{"formula": "Y2O3 (for H)", "source": "measured", "activation energy of diffusion [eV]": 1.7}
{"formula": "Ti (Im-3m, β, above about 1200 C, for Co)", "source": "measured", "activation energy of diffusion [eV]": 2.6582}
{"formula": "V (dilute limit, for T)", "source": "measured", "activation energy of diffusion [eV]": 0.094}
{"formula": "(ZrO2)0.89(Y2O3)0.11 (cubic fluorite, activation enthalpy, yttria-stabilized zirconia, for Zr)", "source": "measured", "activation energy of diffusion [eV]": 4.2}
{"formula": "Ni (free diffusion, for D)", "source": "measured", "activation energy of diffusion [eV]": 0.4}
{"formula": "CdTe (for Se, 973 to 1273 K)", "source": "measured", "activation energy of diffusion [eV]": 1.35}
{"formula": "Au (fcc, mono-vacancy contribution, two-exponential analysis, for Au)", "source": "measured", "activation energy of diffusion [eV]": 1.76}
{"formula": "CdS (self-diffusion, Cd-rich side, at fixed Cd pressure, for Cd, 973 to 1273 K)", "source": "measured", "activation energy of diffusion [eV]": 1.2}